Reported measurements

Researchers measured Eu0.8Y0.2MnO3 (incommensurate non-collinear ground state, possibly weakly ferromagnetic) and found that its magnetic order is antiferromagnetic.

When CeNi0.4Cu0.6 is measured, the magnetic order is ferromagnetic.

Researchers measured Sr11La3Cu24O41 (chain Cu spins, ferromagnetic within chain, antiferromagnetic between chains) and found that its magnetic order is antiferromagnetic.

When AgFeO2 (delafossite) is measured, the magnetic order is antiferromagnetic.